Measured properties

formula	linear thermal expansion coefficient (lab-measured) [10⁻⁶/K]
Cs2CuBr4 (powder, along c, 275 K)	50
Al2O3 (ceramic, 99.9% purity, 313 to 1073 K)	8
Cr0.944Fe0.056 (film, electrodeposited, 6% Fe taken as weight percent, 293 to 1073 K)	10
Zr (P63/mmc, hcp, along c, 293 K)	6.5
Cu (polycrystal, commercial-purity copper CA110)	16
YAlO3 (orthorhombic distorted perovskite, along a)	9.5
SiO2 (α-quartz, along c, 829 K)	43
Cu (oxygen-free copper C10200, 293 to 573 K)	18
CaCO3 (R-3c, calcite, along c)	25
Al6Si2O13 (mullite, fused mullite, along c)	6.1
(La0.8Sr0.2)0.8FeO3 (ceramic, perovskite, oxygen-deficient (3-delta), 298 to 1273 K)	9.2
ZrW1.5Mo0.5O8 (film, annealed polycrystalline film, average value, 298 to 873 K)	-7.7
Y3Fe5O12 (polycrystal, 298 K)	8.3
Rh (298 K)	8.2
HfMo2O8 (trigonal, along a, 473 to 973 K)	-7.9
Y2Fe14B (P42/mnm, above Curie temperature (paramagnetic), along a)	13